Values from experiment

Au (573 K) was studied experimentally, and its linear thermal expansion coefficient equals 16.9 10⁻⁶/K. Mg (averaged over directions, 600 K) was studied experimentally, and its linear thermal expansion coefficient equals 31 10⁻⁶/K.